Reported measurements

TeO2 (film, Te 3d5/2, sputter-cleaned, for Te) by measurement -> core-level binding energy 576.2 eV
NaSnF3 (Sn 3d5/2, for Sn) by measurement -> core-level binding energy 487.4 eV
Al2O3 (1s, referenced to adventitious C 1s at 284.9 eV, for O) by measurement -> core-level binding energy 531.5 eV
Au (4s, for Au) by measurement -> core-level binding energy 763 eV
VOPO4 (α, V(V) surface state, for V) by measurement -> core-level binding energy 518.6 eV
KF (2p1/2, for K) by measurement -> core-level binding energy 295.8 eV
Te2MoO7 (3d5/2, approximate, referenced to C 1s = 284.6 eV, for Te) by measurement -> core-level binding energy 576.2 eV
ScH1.85 (3p, for Sc) by measurement -> core-level binding energy 29.5 eV
H2SeO4 (3d5/2, for Se) by measurement -> core-level binding energy 61.2 eV
Na2MoO4 (1s, for Na) by measurement -> core-level binding energy 1070.9 eV
FeS (S 2p, referenced to Au 4f7/2 = 84.0 eV, for S) by measurement -> core-level binding energy 161.3 eV
S (S 2p, elemental sulfur formed on peroxide-oxidised PbS surface, for S, 150 K) by measurement -> core-level binding energy 163.5 eV
Mn (2p3/2, for Mn) by measurement -> core-level binding energy 639 eV
Er (3d5/2, for Er) by measurement -> core-level binding energy 1409 eV
In2O3 (O 1s, for O) by measurement -> core-level binding energy 530.1 eV
Ni0.495Sb0.505 (2p3/2, relative to Fermi level, for Ni) by measurement -> core-level binding energy 852.4 eV
Zr74Ni26 (amorphous, 2p3/2, relative to Fermi level, for Ni) by measurement -> core-level binding energy 853.6 eV
Pd (3d3/2, relative to Fermi level, for Pd) by measurement -> core-level binding energy 340.2 eV
Pb (film, Pb 4f7/2, interfacial metallic component at PbI2/NiO, for Pb) by measurement -> core-level binding energy 136.7 eV
Cs7O (4d5/2, for Cs) by measurement -> core-level binding energy 77.8 eV
NiAl2O4 (spinel, 1s, C 1s reference at 284.6 eV, for O) by measurement -> core-level binding energy 531.3 eV
Zn (3s, for Zn) by measurement -> core-level binding energy 139.8 eV
Si ((001) face, 2.2e+19 carriers per cm³, 2p3/2, n+ type, under thermal SiO2, includes surface band bending, for Si) by measurement -> core-level binding energy 99.53 eV
Gd (3p3/2, for Gd) by measurement -> core-level binding energy 1544 eV
Cu2O (1s, C1s at 285.0 eV, for O) by measurement -> core-level binding energy 530.9 eV
Ag2SO4 (3d5/2, for Ag) by measurement -> core-level binding energy 368.6 eV
Sn (Sn 3d5/2, for Sn) by measurement -> core-level binding energy 484.8 eV
Si3N4 (Si 2p, for Si) by measurement -> core-level binding energy 101.8 eV
Ba (5s, for Ba) by measurement -> core-level binding energy 30.3 eV
NaI (1s, for Na) by measurement -> core-level binding energy 1071.6 eV
Ba7Nb3.8Mo1.2O20.1 (P-3m1, 7H polytype, 3d5/2, hydrated sample, for Nb, 298 K) by measurement -> core-level binding energy 207.7 eV
CuO (Cu 2p3/2 main line, approximate, for Cu) by measurement -> core-level binding energy 933 eV